Reported measurements

compound & method & elastic constant C11 [GPa] \\
\hline
Mn2SiO4 (700 K) & experiment & 244.3 \\
MgO & experiment & 296.7 \\
SiC (P63mc, 6H) & experiment & 502 \\
Mg1.834Fe0.166SiO4 (olivine, 298 K) & experiment & 324 \\